Reported measurements

composition	cohesive energy (experimental) [kJ/mol]
Rb (enthalpy of formation of gaseous atoms at 298 K, 298 K)	86
Ga (heat of sublimation)	277
Re (standard enthalpy of atomisation at 298 K, 298 K)	774
V (bcc, enthalpy of atomization)	502